Re was studied experimentally, and its cohesive energy equals 775 kJ/mol.
Zn (sublimation enthalpy to atoms at 298 K, 298 K) was studied experimentally, and its cohesive energy equals 130.75 kJ/mol.